Reported measurements

Task: give the experimental result for LaS1.489 (cation-deficient R3-xS4 phase, metallic conduction, 323 K).
Answer: Seebeck coefficient -67 μV/K

Q: What Seebeck coefficient has been measured for AgSnBi0.8Sb0.2Se3 (polycrystal, 1e+20 carriers per cm³, p-type, carrier density approximate and from high temperature, 298 K)?
A: 36 μV/K.

Q: What Seebeck coefficient has been measured for Y2C3 (293 K)?
A: -11.1 μV/K.

Task: give the experimental result for Ti (older Pb reference scale, 273 K).
Answer: Seebeck coefficient 4.5 μV/K